| Material | Eg (eV) |
|---|---|
| Y2AlGe3 | 0 |
| Y2Co17 | 0 |